Q: What linear thermal expansion coefficient has been measured for Al (fcc, 273 to 373 K)?
A: 24.6 10⁻⁶/K.

Q: What linear thermal expansion coefficient has been measured for Si3N4 (ceramic, 70 to 300 K)?
A: 0.6 10⁻⁶/K.

Task: give the experimental result for CaO (ceramic, mean up to the stated temperature).
Answer: linear thermal expansion coefficient 15.3 10⁻⁶/K

Q: What linear thermal expansion coefficient has been measured for Al2O3 (R-3c, ceramic, α (corundum), 99.9% alumina, grain size 1-6 um, 298 to 1373 K)?
A: 8 10⁻⁶/K.

Task: give the experimental result for BaTiO3 (ceramic, 273 to 1273 K).
Answer: linear thermal expansion coefficient 10 10⁻⁶/K

Q: What linear thermal expansion coefficient has been measured for Be (273 to 373 K)?
A: 11.5 10⁻⁶/K.

Q: What linear thermal expansion coefficient has been measured for SiC (F-43m, cubic (β), 1000 K)?
A: 4.5 10⁻⁶/K.

Task: give the experimental result for Ti47.5Al45Nb7.5 (polycrystal, α, approximate; high-temperature α field, on cooling from 1305 C before transformation).
Answer: linear thermal expansion coefficient 20 10⁻⁶/K

Task: give the experimental result for Ni3Nb (673 K).
Answer: linear thermal expansion coefficient 15.1 10⁻⁶/K

Q: What linear thermal expansion coefficient has been measured for Be (223 to 373 K)?
A: 11.4 10⁻⁶/K.

Task: give the experimental result for SiO2 (amorphous, vitreous silica, 273 to 573 K).
Answer: linear thermal expansion coefficient 0.54 10⁻⁶/K

Q: What linear thermal expansion coefficient has been measured for Al2O3 (ceramic, 99% purity)?
A: 5.6 10⁻⁶/K.

Q: What linear thermal expansion coefficient has been measured for BaWO4 (along a)?
A: 8.2 10⁻⁶/K.

Q: What linear thermal expansion coefficient has been measured for Mo (273 to 293 K)?
A: 5.3 10⁻⁶/K.

Q: What linear thermal expansion coefficient has been measured for NbO2 (P42/mnm, rutile, along a, 1173 K)?
A: 4.3 10⁻⁶/K.

Q: What linear thermal expansion coefficient has been measured for Se (cast, 313 K)?
A: 36.8 10⁻⁶/K.

Task: give the experimental result for LaMnO3 (perovskite, undoped, 298 to 1373 K).
Answer: linear thermal expansion coefficient 11.2 10⁻⁶/K

Task: give the experimental result for CrO2 (tetragonal, along c, 298 K).
Answer: linear thermal expansion coefficient -14.92 10⁻⁶/K

Task: give the experimental result for PbWO4 (I41/a, PbWO4-I, scheelite type, in the basal plane, 600 to 800 K).
Answer: linear thermal expansion coefficient 15 10⁻⁶/K

Task: give the experimental result for Re (hcp).
Answer: linear thermal expansion coefficient 6.8 10⁻⁶/K

Q: What linear thermal expansion coefficient has been measured for LiSrAlF6 (P-31c, lightly Cr-doped, along c)?
A: -10 10⁻⁶/K.

Q: What linear thermal expansion coefficient has been measured for VC (cubic)?
A: 7.95 10⁻⁶/K.

Q: What linear thermal expansion coefficient has been measured for SiO2 (low quartz, 273 to 373 K)?
A: 12.3 10⁻⁶/K.

Task: give the experimental result for Au (Fm-3m, fcc, 273 to 373 K).
Answer: linear thermal expansion coefficient 14 10⁻⁶/K